Laboratory data

| formula | refractive index, lab-measured |
|---|---|
| FeAl2GeO5(OH)2 (P-1, at 589 nm, carboirite, middle principal value) | 1.735 |
| LiNbO3 (typical value, in the basal plane) | 2.3 |
| TiO2 (film, at 550 nm, substrate at 30 C) | 1.9 |
| RbCl (at 1550 nm) | 1.48 |
| Si (film, at 10600 nm, sputtered layer) | 3.74 |
| KB5O8(H2O)4 (at 500 nm, orthorhombic, middle principal value, 293 K) | 1.438 |
| As2S3 (at 620 nm, monoclinic, middle principal value) | 2.8 |
| NH4HF2 (at 589 nm, orthorhombic, F5_8, middle principal value) | 1.385 |
| (NH4)2Ni(SO4)2(H2O)6 (P21/c, at 589 nm, monoclinic, H4_4, least principal value) | 1.4949 |
| CsI (Na-doped scintillator) | 1.84 |
| SiO2 (amorphous, at 587.6 nm, vitreous silica, Corning 7940 fused silica) | 1.4584 |
| CsI (Tl-doped scintillator) | 1.79 |
| GaP (at 2000 nm, 300 K) | 3.0379 |
| FeO(OH) (at 589 nm, lepidocrocite (γ), single listed value) | 2.2 |
| CaFeH6(MoO4)4(PO4)(H2O)6 (at 589 nm, melkovite, mean index) | 1.838 |
| SnO2 (P42/mnm, at 589 nm, cassiterite, single listed value) | 2 |